Measured properties

[experimental] Fe (bcc, interstitial diffusion, for C): activation energy of diffusion = 0.9076 eV